Ca(UO2)2(AsO4)2(H2O)10 (I4/mmm, at 589 nm, uranospinite, anomalously biaxial, greatest principal value) by measurement -> refractive index 1.6
LiFe0.75Mn0.25PO4 (at 589 nm, triphylite, middle principal value) by measurement -> refractive index 1.7
PbCrO4 (at 589 nm, crocoite, least principal value) by measurement -> refractive index 2.3
Al2O3 (R-3c, at 4000 nm, sapphire) by measurement -> refractive index 1.7
ZnO (film, at 488 nm, polycrystalline, c-axis normal to film) by measurement -> refractive index 2
SiO2 (amorphous, at 589 nm, hydrolyzed SiCl4 silica (type III)) by measurement -> refractive index 1.5
SiO2 (amorphous, film, plasma-deposited, nearly stoichiometric, approximate value) by measurement -> refractive index 1.4
K2Cu(SO4)2(H2O)6 (at 589 nm, cyanochroite, middle principal value) by measurement -> refractive index 1.5
CoSO4(H2O)7 (at 589 nm, bieberite, middle principal value) by measurement -> refractive index 1.5
Al9HSi4Fe2O24 (C2/m, at 589 nm, staurolite, greatest principal value) by measurement -> refractive index 1.8
CaSO4(H2O)2 (at 589 nm, gypsum, birefringent, single value) by measurement -> refractive index 1.5
CaSrV2O6(OH)2(H2O)3 (at 589 nm, delrioite, greatest principal value) by measurement -> refractive index 1.9
K2Ni(SO4)2(H2O)6 (at 589 nm, Tutton's salt, least principal value) by measurement -> refractive index 1.5
AgI (P63mc, at 589 nm, iodyrite, greatest principal value) by measurement -> refractive index 2.2
Bi4Ge3O12 by measurement -> refractive index 2.1
Ca(UO2)2(PO4)2(H2O)10.5 (at 589 nm, autunite, natural mineral, water content 10-12 H2O, anomalously biaxial, least principal value) by measurement -> refractive index 1.6
SrF2 (Fm-3m, at 589 nm, C1) by measurement -> refractive index 1.4
Ca(UO2)2(PO4)2(H2O)7 (at 589 nm, least principal value) by measurement -> refractive index 1.6
K2Na2Al4Si4O16(H2O)5 (C2, at 589 nm, amicite, least principal value) by measurement -> refractive index 1.5
Ge (at 1800 nm, 293 K) by measurement -> refractive index 4.1
Bi12SiO20 (at 633 nm) by measurement -> refractive index 2.5
FeAl2(SO4)4(H2O)22 (at 589 nm, least principal value) by measurement -> refractive index 1.5
Ge3N4 (amorphous, film, grown thermally in hydrazine) by measurement -> refractive index 2.1
Mg3Si4O10(OH)2 (at 589 nm, talc, least principal value) by measurement -> refractive index 1.5
GaAs (near the absorption edge, 298 K) by measurement -> refractive index 3.6
AgI (in the basal plane) by measurement -> refractive index 2.2
AlF3(H2O)3 (P4/n, at 589 nm, rosenbergite, along c) by measurement -> refractive index 1.4
Mg7(SiO4)3F2 (Pnma, at 589 nm, humite, synthetic F end member, middle principal value) by measurement -> refractive index 1.6
ZnSe (at 1000 nm, Irtran 4 material, 293 K) by measurement -> refractive index 2.5
Al0.4Ga0.6As (at 457.9 nm) by measurement -> refractive index 4.1
NaNH4HPO4(H2O)4 (P-1, at 589 nm, middle principal value) by measurement -> refractive index 1.4
NiSO4(H2O)6 (at 589.3 nm, in the basal plane, 297 K) by measurement -> refractive index 1.5